Experimental results

Mg3Si2O5(OH)4 (298 K) | experimental | standard entropy 54.96 cal/(mol K)
MoO3 (nonstoichiometric compound, 298 K) | experimental | standard entropy 18.6 cal/(mol K)
Yb (298 K) | experimental | standard entropy 14.3 cal/(mol K)
BaI2 (298 K) | experimental | standard entropy 39 cal/(mol K)
Ta (Im-3m, A2, 298 K) | experimental | standard entropy 9.9 cal/(mol K)
Fe(OH)3 (298 K) | experimental | standard entropy 23 cal/(mol K)
MoO2 (298 K) | experimental | standard entropy 11.1 cal/(mol K)
Na4SiO4 (298 K) | experimental | standard entropy 46.76 cal/(mol K)
CoCr2O4 (298 K) | experimental | standard entropy 29.1 cal/(mol K)
Sn (grey, 298 K) | experimental | standard entropy 10 cal/(mol K)
CeO2 | experimental | standard entropy 15.8 cal/(mol K)
Na4SiO4 (298 K) | experimental | standard entropy 46.8 cal/(mol K)
Al2Si2O5(OH)4 (halloysite, 298 K) | experimental | standard entropy 48.6 cal/(mol K)
CoAs2 (marcasite, 298 K) | experimental | standard entropy 22.2 cal/(mol K)
Al(OH)3 (γ, gibbsite, 298 K) | experimental | standard entropy 16.34 cal/(mol K)
CaTiSiO5 (sphene, 298 K) | experimental | standard entropy 30.9 cal/(mol K)
EuS (298 K) | experimental | standard entropy 21.89 cal/(mol K)
Ag2SO3 (298 K) | experimental | standard entropy 37.8 cal/(mol K)
BiCl3 (298 K) | experimental | standard entropy 45.3 cal/(mol K)
Ni3S2 (includes extrapolation below 51 K, 298 K) | experimental | standard entropy 32 cal/(mol K)
Fe3O4 (α (magnetite), derived from high-temperature equilibria, not calorimetric, 298 K) | experimental | standard entropy 35.73 cal/(mol K)
CdTe (298 K) | experimental | standard entropy 22.2 cal/(mol K)
Se (hexagonal (grey, metallic)) | experimental | standard entropy 10 cal/(mol K)
CaCO3 (R-3c, calcite, 298.15 K) | experimental | standard entropy 22.15 cal/(mol K)